{"formula": "Pb (polycrystal, as cast, 298 K)", "source": "experimental", "Young's modulus [GPa]": 14.22}
{"formula": "Fe75P15C10 (amorphous)", "source": "experimental", "Young's modulus [GPa]": 150}
{"formula": "Au (in tension)", "source": "experimental", "Young's modulus [GPa]": 75.8}
{"formula": "Ag (polycrystal, drawn wire)", "source": "experimental", "Young's modulus [GPa]": 74.3}
{"formula": "W", "source": "experimental", "Young's modulus [GPa]": 406.7}
{"formula": "Co79Al10W11 (Pm-3m, L12, from single-crystal elastic constants, along [100], 5 K)", "source": "experimental", "Young's modulus [GPa]": 137}
{"formula": "MgGa2O4 (Fd-3m, spinel, derived from measured stiffnesses, along [100], 295 K)", "source": "experimental", "Young's modulus [GPa]": 178}
{"formula": "BeO (ceramic, ceramic of density 2.80)", "source": "experimental", "Young's modulus [GPa]": 300}
{"formula": "Fe (listed jointly for iron and low-carbon steel)", "source": "experimental", "Young's modulus [GPa]": 207}
{"formula": "Ir", "source": "experimental", "Young's modulus [GPa]": 514}
{"formula": "Al2O3 (ceramic, 99.9% pure, >99% dense, 8/60 um grains, MgO and Y2O3 sintering aids)", "source": "experimental", "Young's modulus [GPa]": 380}
{"formula": "Al2O3 (ceramic, >99.8% purity, grain size 1.75 um)", "source": "experimental", "Young's modulus [GPa]": 407}
{"formula": "W", "source": "experimental", "Young's modulus [GPa]": 382.46}
{"formula": "Ni (polycrystal, magnetically biased, constant flux density B)", "source": "experimental", "Young's modulus [GPa]": 210}
{"formula": "Ti50Cu50 (amorphous)", "source": "experimental", "Young's modulus [GPa]": 98.1}
{"formula": "Pu (monoclinic)", "source": "experimental", "Young's modulus [GPa]": 96}
{"formula": "Pd (polycrystal, 298 K)", "source": "experimental", "Young's modulus [GPa]": 134}
{"formula": "Rh", "source": "experimental", "Young's modulus [GPa]": 386}
{"formula": "SiC (ceramic, hot isostatically pressed, porosity below 1%)", "source": "experimental", "Young's modulus [GPa]": 442}
{"formula": "TiAl (face-centred tetragonal)", "source": "experimental", "Young's modulus [GPa]": 175}
{"formula": "Te", "source": "experimental", "Young's modulus [GPa]": 41}
{"formula": "NiTi (from cubic elastic compliance, 1/s11, along [100])", "source": "experimental", "Young's modulus [GPa]": 47.8}
{"formula": "Al2O3 (ceramic, dense ceramic)", "source": "experimental", "Young's modulus [GPa]": 360}
{"formula": "W (298 K)", "source": "experimental", "Young's modulus [GPa]": 414.4}
{"formula": "Ti (P63/mmc, α, along a)", "source": "experimental", "Young's modulus [GPa]": 99.5}
{"formula": "SiO2 (amorphous, silica glass)", "source": "experimental", "Young's modulus [GPa]": 70.6}
{"formula": "Si3N4 (whisker)", "source": "experimental", "Young's modulus [GPa]": 385}
{"formula": "Ta (polycrystal, 473 K)", "source": "experimental", "Young's modulus [GPa]": 183}
{"formula": "PbNb2O6 (ceramic)", "source": "experimental", "Young's modulus [GPa]": 34}
{"formula": "Al2O3 (polycrystal, α, FP fibre, 20 um diameter)", "source": "experimental", "Young's modulus [GPa]": 390}
{"formula": "(PbZn0.3333Nb0.6667O3)0.92(PbTiO3)0.08 (1/s11E, constant field, perpendicular to poling axis)", "source": "experimental", "Young's modulus [GPa]": 11.5}
{"formula": "Fe (high-strength wire, along its axis)", "source": "experimental", "Young's modulus [GPa]": 220}